Mo₆Se₈ is a metal, with no band gap.

TmMo₆Se₈ is a metallic conductor, and has no band gap.

In₂Mo₁₅Se₁₉ is a metallic conductor, and has no band gap.

The band gap of Na₂MoO₄ is 4.57 eV.

NdMo₆S₈ is metallic, so its band gap is 0 eV.

The valence and conduction bands of NaAl(MoO₄)₂ are separated by approximately 4.5 eV.